Laboratory data

formula, source, density [g/cm³]
BaZrSi3O9 (bazirite), measured, 3.82
Hg (rhombohedral), measured, 14.24
(NH4)6TeMo6O24(H2O)7 (orthorhombic), measured, 2.78
Fe2O3, measured, 5.26